Laboratory data

| compound | bond length [Å], experimental |
|---|---|
| Ru2Si3 (Pbcn, orthorhombic Ru2Ge3 type, shortest of several inequivalent distances, for Ru-Ru) | 2.882 |
| MoCl3 (monoclinic AlCl3-type, short distance within Mo pairs, for Mo-Mo) | 2.76 |
| Rb (cI2, for Rb-Rb, 298 K) | 4.939 |
| RbPaF6 (K2ZrF6 type, mean of 10 distances, for Rb-F) | 2.96 |
| RbSc0.70Cl3 (P63/mmc, CsNiCl3 type, for Sc-Sc) | 2.9754 |
| FeB (Pnma, FeB type, for B-B) | 1.767 |
| As2Se3 (amorphous, first maximum, mean distance, for As-Se) | 2.43 |
| RhO2 (P42/mnm, rutile, metal-metal distance along c axis, undistorted rutile, for Rh-Rh, along c) | 3.09 |
| BaS (for Ba-S) | 3.18 |
| In2Se3 (α', rhombohedral 15-layer, tetrahedral In, for In-Se) | 2.69 |
| Hg6Si2O7 (C2/m, edgarbaileyite, for Hg-Hg) | 2.523 |
| NiAs (NiAs type, for Ni-As) | 2.43 |
| Cu2FeSnS4 (I-42m, for Fe-S) | 2.36 |
| BaF(HF2) (F...F distance across hydrogen bond in HF2 ion, for F-F) | 2.281 |
| MoN (hexagonal, within triangular Mo3 cluster, for Mo-Mo) | 2.67 |
| K4Nb6Cl18 (metal-metal distance within Nb6 octahedral cluster, for Nb-Nb) | 2.92 |
| Ca2PO4Cl (Pbcm, average, Ca on C2 site, for Ca-Cl) | 2.81 |
| Cs2MnF5(H2O) (mean terminal Mn-F; bridging bonds longer, for Mn-F) | 1.836 |
| CoSb2 (P21/c, arsenopyrite type, shorter, bonding metal-metal distance, for Co-Co, 298 K) | 3.01 |
| Pb3(PO4)2 (C2/c, grand mean over phosphate tetrahedra, for P-O) | 1.53 |
| LiAlSi2O6 (C2, α-spodumene, mean, M2 site, for Li-O) | 2.211 |
| (NH4)2Cu(SO4)2(H2O)6 (water H2O(9), second H, riding-motion corrected, for O-H) | 1.002 |
| PbLu3Nb6Cl15O6 (shortest, inner Cl, for Nb-Cl) | 2.493 |
| Mn3O4 (hausmannite, octahedral Mn3+ site, four short bonds, for Mn-O) | 1.93 |